Laboratory data

BaTiO3 (tetragonal, 298 K) by measurement -> elastic constant C44 55 GPa
MgO (300 K) by measurement -> elastic constant C44 154.8 GPa
Ti (hexagonal, 873 K) by measurement -> elastic constant C44 34.8 GPa
CdGeAs2 (tetragonal, 298 K) by measurement -> elastic constant C44 42.1 GPa
Fe0.951Si0.049 (adiabatic, 298 K) by measurement -> elastic constant C44 122.2 GPa
PbS (cubic) by measurement -> elastic constant C44 16.9 GPa
Li2GeO3 (orthorhombic, 293 K) by measurement -> elastic constant C44 59 GPa
Pt (Fm-3m, fcc) by measurement -> elastic constant C44 76.5 GPa
La3Ga5SiO14 (langasite) by measurement -> elastic constant C44 58 GPa
Hg (rhombohedral, adiabatic, 83 K) by measurement -> elastic constant C44 12.9 GPa
GaN (hexagonal) by measurement -> elastic constant C44 105 GPa
Na (Im-3m, bcc) by measurement -> elastic constant C44 4.9 GPa
Li (bcc, extrapolated to 0 K, 0 K) by measurement -> elastic constant C44 11.5 GPa
Mg2SiO4 (β) by measurement -> elastic constant C44 112 GPa
GaSb (F-43m, zincblende, 298 K) by measurement -> elastic constant C44 43.25 GPa
Zn (P63/mmc, hcp, 77 K) by measurement -> elastic constant C44 44.79 GPa
Pb (cubic) by measurement -> elastic constant C44 14.9 GPa
CsCl (298 K) by measurement -> elastic constant C44 8.04 GPa
Mg1.86Fe1.08Ca0.06Al2Si3O12 (garnet, 298 K) by measurement -> elastic constant C44 94.3 GPa
Fe (α, 298 K) by measurement -> elastic constant C44 117 GPa
RbI (300 K) by measurement -> elastic constant C44 2.79 GPa
KCl (sylvite, 298 K) by measurement -> elastic constant C44 6.27 GPa
FeS2 (pyrite, 298 K) by measurement -> elastic constant C44 114 GPa
Ni2SiO4 (olivine, 298 K) by measurement -> elastic constant C44 71 GPa
Lu by measurement -> elastic constant C44 26.8 GPa
MgO (Fm-3m, B1, 77 K) by measurement -> elastic constant C44 157.6 GPa
AlN (P63mc, wurtzite) by measurement -> elastic constant C44 122.9 GPa
Pb (Fm-3m, fcc, 298 K) by measurement -> elastic constant C44 15 GPa
LiCl (295 K) by measurement -> elastic constant C44 24.95 GPa
Si3N4 (β) by measurement -> elastic constant C44 108 GPa
CaO (1200 K) by measurement -> elastic constant C44 73.48 GPa
SiC (cubic) by measurement -> elastic constant C44 256 GPa